formula & method & unit cell \\
\hline
Am2S3 (I-43d, Th3P4 type) & experiment & a = 8.45 Å \\
GdNi4B (P6/mmm, 298 K) & experiment & c = 6.933 Å \\
NSSb2F11 (293 K) & experiment & a = 8.374 Å, b = 11.792 Å, c = 10.108 Å \\
Ni2PSn (Ni2PSn type, annealed at 700 °C, in Ni-P-Sn multiphase sample) & experiment & b = 3.591 Å \\
BaSnO3 (cubic perovskite) & experiment & a = 4.112 Å \\
Cs2Pt(CN)4F0.19 (body-centered orthorhombic) & experiment & a = 5.771 Å, b = 12.77 Å, c = 13.382 Å \\
Ba7Sn5S15 (hexagonal) & experiment & a = 25.123 Å, c = 8.412 Å \\
CaHg (cubic) & experiment & a = 3.75 Å \\
Cu2PbSiS4 (α, trigonal) & experiment & a = 6.056 Å \\
CaB3O4(OH)3(H2O) (colemanite, P21/a setting, 298 K) & experiment & a = 8.743 Å, b = 11.264 Å, c = 6.102 Å \\
PrVO3 (orthorhombic) & experiment & a = 5.477 Å, b = 5.545 Å, c = 7.759 Å \\
Fe2N (ζ) & experiment & a = 4.437 Å, b = 5.541 Å, c = 4.843 Å \\
La (Fm-3m, fcc, 293 K) & experiment & a = 5.3 Å \\
HoMnO3 (orthorhombic perovskite (high-pressure phase), quenched from high pressure) & experiment & a = 5.26 Å, b = 5.84 Å, c = 7.35 Å \\
LiFePO4 (powder, olivine, 200 nm particles, no air exposure) & experiment & a = 10.33 Å, b = 6.008 Å, c = 4.692 Å \\
Cu2HgSnSe4 (tetragonal) & experiment & a = 5.814 Å \\
BaSb2O6 (P-31m, PbSb2O6 type) & experiment & a = 5.3 Å, c = 5.75 Å \\
LiFePO4 (powder, olivine, 200 nm particles, no air exposure) & experiment & b = 6.008 Å, c = 4.692 Å \\
AgAsO3 (orthorhombic) & experiment & a = 19.488 Å, b = 6.6 Å, c = 12.661 Å \\
Mg3(PO4)2(H2O)8 (bobierrite) & experiment & a = 9.966 Å, b = 27.71 Å, c = 4.648 Å \\
Mg3Si2O5(OH)4 (antigorite, natural serpentinite sample, orthorhombic six-layer cell) & experiment & c = 42.862 Å \\
KLaSiSe4 (monoclinic) & experiment & a = 6.81 Å, b = 6.94 Å, c = 9.06 Å \\
PbNi(SeO3)2 (α, orthorhombic) & experiment & a = 12.748 Å, b = 5.456 Å, c = 7.833 Å \\
Fe (Im-3m, bcc, high-temperature, high-temperature phase, stable above 1391 °C) & experiment & a = 2.926 Å \\
Cs12P12O36(Te(OH)6)3(H2O)9 (R-3) & experiment & a = 28.07 Å, c = 16.89 Å \\
Nb0.38Re0.62 (I-43m, A12 (α-Mn type)) & experiment & a = 9.77 Å \\
U (α, orthorhombic) & experiment & a = 2.858 Å, b = 5.877 Å, c = 4.955 Å \\
Li3UO4 (tetragonal) & experiment & a = 4.49 Å, c = 8.46 Å \\
La2PdGe6 (oS18) & experiment & a = 4.212 Å, b = 4.11 Å, c = 22.265 Å \\
TaGe2 (P6222, C40) & experiment & a = 4.938 Å, c = 6.74 Å \\
TiO2 (P42/mnm, rutile) & experiment & a = 4.586 Å, c = 2.954 Å \\
BaMoO3 (cubic perovskite) & experiment & a = 4.04 Å \\